LaAl2 (Fd-3m, MgCu2 type) was studied experimentally, and its superconducting temperature equals 3.28 K.
V3(Ga0.957Ge0.043) (Pm-3n, Cr3Si type) was studied experimentally, and its superconducting temperature equals 13.1 K.
V3Ga was studied experimentally, and its superconducting temperature equals 16.5 K.
Nb0.25Ti0.75 (Im-3m, β (bcc)) was studied experimentally, and its superconducting temperature equals 7.2 K.
HgBa2Ca5Cu6O14 (P4/mmm, highest Tc, O14+delta) was studied experimentally, and its superconducting temperature equals 107 K.
GdBa2Cu4O8 (approximate) was studied experimentally, and its superconducting temperature equals 74 K.
YBa1.8Eu0.2Cu3O7 (zero resistance, nominal composition) was studied experimentally, and its superconducting temperature equals 84 K.
C (Fd-3m, film, 1.2e+21 carriers per cm³, diamond, heavily boron-doped, epitaxial on (100)) was studied experimentally, and its superconducting temperature equals 1.4 K.
Rh2Ba was studied experimentally, and its superconducting temperature equals 6 K.
As measured, Nb (film, 10 nm thick wire array, disordered film) is found to have a superconducting temperature of 5.66 K.
BaPbO3 (oxygen-deficient, n-type) was studied experimentally, and its superconducting temperature equals 0.4 K.
As measured, YBa2Cu3O6.97 (powder) is found to have a superconducting temperature of 93 K.
As measured, U6Mn is found to have a superconducting temperature of 2.3 K.
Hg (solid) was studied experimentally, and its superconducting temperature equals 4.12 K.
YBa2Cu3O7 (approximate, optimally doped) was studied experimentally, and its superconducting temperature equals 90 K.
Eu1.84Ce0.16CuO4 (I4/mmm, polycrystal, T' tetragonal, onset, Ar-annealed, oxygen content nominal) was studied experimentally, and its superconducting temperature equals 13 K.
Sn0.02V0.98 (Im-3m, A2) was studied experimentally, and its superconducting temperature equals 2.87 K.
As measured, YBa2Cu3O7 (orthorhombic oxygen-deficient perovskite, approximate, slightly oxygen-deficient) is found to have a superconducting temperature of 92 K.
YSe (Fm-3m, NaCl type) was studied experimentally, and its superconducting temperature equals 2.5 K.
As measured, Na2CsC60 is found to have a superconducting temperature of 10.5 K.
As measured, YBa2Cu2.82Ga0.18O6.94 (tetragonal 1-2-3, onset) is found to have a superconducting temperature of 85 K.
As measured, Ga (α, orthorhombic) is found to have a superconducting temperature of 1.091 K.
As measured, YBa2Cu3O7 (ceramic, orthorhombic, zero-resistance end point) is found to have a superconducting temperature of 92 K.
In0.005Tl0.995 was studied experimentally, and its superconducting temperature equals 2.418 K.
Y2O2Bi (polycrystal, onset, nominal O content 1.6 per formula, excess O incorporated) was studied experimentally, and its superconducting temperature equals 2.04 K.
Re was studied experimentally, and its superconducting temperature equals 1.697 K.
SrTiO3 (carrier-doped, not stoichiometric insulator) was studied experimentally, and its superconducting temperature equals 0.25 K.
As measured, Ti0.79Mo0.21 (β) is found to have a superconducting temperature of 4 K.
NbRh (CrFe type (sigma)) was studied experimentally, and its superconducting temperature equals 4.1 K.
LaO0.95F0.05FeAs (ZrCuSiAs type, approximate value) was studied experimentally, and its superconducting temperature equals 22 K.
As measured, YBa2Cu3O7 (film, zero resistance, 100 nm thick c-axis film on SrTiO3) is found to have a superconducting temperature of 89.8 K.
As measured, YBa2Cu3O6.9 is found to have a superconducting temperature of 93 K.